Measured properties

Q: What unit cell has been measured for CuGa0.75In0.25S1.5Se0.5 (F-43m, film, sphalerite, cubic sphalerite subcell, spray pyrolysis)?
A: a = 5.56 Å.

Task: give the experimental result for HgPb4SeI8 (metastable μ, rhombohedral, quenched from melt, hexagonal setting).
Answer: unit cell a = 4.559 Å, c = 21.03 Å

Q: What unit cell has been measured for Mn2SnS4(N2H4)2 (triclinic)?
A: a = 8.16 Å, b = 10.253 Å, c = 12.693 Å.

Task: give the experimental result for Eu3InP3 (orthorhombic).
Answer: unit cell a = 12.652 Å, b = 4.268 Å, c = 13.564 Å

Q: What unit cell has been measured for TaS2 (1T, subcell of a superstructure)?
A: a = 3.365 Å, c = 5.897 Å.

Task: give the experimental result for EuSr7Al10Si36 (Pm-3n, powder, type I clathrate, 298 K).
Answer: unit cell a = 10.454 Å

Q: What unit cell has been measured for SrO2(H2O)8 (P4/mmm, tetragonal)?
A: a = 6.32 Å, c = 5.56 Å.

Q: What unit cell has been measured for Er2Co7B3 (P6/mmm, 298 K)?
A: c = 12.843 Å.

Q: What unit cell has been measured for ErI3 (R-3)?
A: a = 7.4 Å, c = 20.7 Å.

Q: What unit cell has been measured for Pb5CuCl4(SeO3)4 (sarrabusite)?
A: a = 24.7 Å, b = 5.5 Å, c = 14.2 Å.

Task: give the experimental result for LiZnAs (F-43m, zincblende).
Answer: unit cell a = 5.91 Å

Q: What unit cell has been measured for Te (A8, 298 K)?
A: a = 4.457 Å, c = 5.927 Å.

Task: give the experimental result for Sr10(OH)2(PO4)6 (apatite).
Answer: unit cell a = 9.74 Å, c = 7.2 Å

Q: What unit cell has been measured for Mn2GeO4 (α (olivine type))?
A: a = 5.061 Å, b = 10.719 Å, c = 6.295 Å.

Q: What unit cell has been measured for In2S3 (Fd-3m, β, spinel)?
A: a = 10.793 Å.

Task: give the experimental result for Ce2Ni7 (P63/mmc, Ce2Ni7 type, hP36).
Answer: unit cell c = 24.52 Å

Q: What unit cell has been measured for Cu3As (domeykite, cubic)?
A: a = 9.619 Å.

Q: What unit cell has been measured for InAsO4(H2O)2 (orthorhombic, axis setting with b < c < a)?
A: b = 9.1 Å.

Q: What unit cell has been measured for Ba6MgMn4O15 (modulated composite structure with two c repeats)?
A: a = 10.042 Å.

Task: give the experimental result for CaAl2Si2O8 (anorthite, Al/Si ordered).
Answer: unit cell a = 8.18 Å, b = 12.88 Å, c = 14.17 Å

Q: What unit cell has been measured for Fe3Mo3C (cubic)?
A: a = 11.1 Å.

Q: What unit cell has been measured for GdCu2In (Fm-3m, MnCu2Al type)?
A: a = 6.641 Å.

Q: What unit cell has been measured for FeZn13 (powder, zeta)?
A: a = 10.88 Å, b = 7.611 Å, c = 5.079 Å.

Task: give the experimental result for Zn3P2 (Fm-3m, β, cubic, 1153 K).
Answer: unit cell a = 5.82 Å